Values from experiment

In the laboratory, Rb (extrapolated to 1 bar) shows a melting point of 312.12 K.
In the laboratory, KHSO4 shows a melting point of 492 K.